## Ge (at 3000 nm, 293 K)
Experimental results
refractive index: 4.05

## ZrSiO4 (I41/amd, at 589 nm, zircon, synthetic, along c)
Experimental results
refractive index: 1.984

## CaCO3 (R-3c, at 589 nm, calcite, along c, 293 K)
Experimental results
refractive index: 1.4864

## Al2O3 (amorphous, film, at 632.8 nm, MOCVD layer on Cr2O3, 94.3% dense)
Experimental results
refractive index: 1.62

## Ge (film, infrared transparent range)
Experimental results
refractive index: 4

## Ge (film, at 10000 nm, evaporated)
Experimental results
refractive index: 4.3

## ZnCO3
Experimental results
refractive index: 1.7

## Ir (at 476.8 nm)
Experimental results
refractive index: 1.91